Laboratory data

| compound | resistivity [μΩ cm], measured |
|---|---|
| NbB (ceramic, orthorhombic) | 32 |
| Ni (600 K) | 26 |
| Na (bcc, 273 K) | 4.2 |
| Ru (hexagonal, in the basal plane, 298 K) | 7.3 |
| Ir (300 K) | 5.3 |
| Cd (conductivity, 298 K) | 7.2 |
| Be (total resistivity, 99.9+% pure, in the basal plane, 200 K) | 1.2 |
| Ag (fcc, 293 K) | 1.6 |